Q: What elastic constant C14 has been measured for LiNbO3 (constant electric field)?
A: 8 GPa.

Task: give the experimental result for Se (hexagonal, magnitude only, 300 K).
Answer: elastic constant C14 6.2 GPa

Q: What elastic constant C14 has been measured for NaNO3 (R-3c, nitratine, 298 K)?
A: 7.5 GPa.

Task: give the experimental result for SiO2 (α-quartz, adiabatic, constant field, 298 K).
Answer: elastic constant C14 -18.04 GPa

Q: What elastic constant C14 has been measured for LiTaO3 (constant field, 298 K)?
A: -10.4 GPa.

Task: give the experimental result for Hg (trigonal, 83 K).
Answer: elastic constant C14 4.7 GPa

Task: give the experimental result for SiO2 (α-quartz, 293 K).
Answer: elastic constant C14 -17.91 GPa

Q: What elastic constant C14 has been measured for Se (trigonal, 298 K)?
A: 5.6 GPa.